{"formula": "Bi (mean over the temperature range, 295 to 324 K)", "source": "measured", "heat capacity [J/(mol K)]": 26}
{"formula": "CuSO4(H2O)3 (298 K)", "source": "measured", "heat capacity [J/(mol K)]": 205}
{"formula": "Zr (298 K)", "source": "measured", "heat capacity [J/(mol K)]": 25}
{"formula": "S (α (rhombic), 298 K)", "source": "measured", "heat capacity [J/(mol K)]": 23}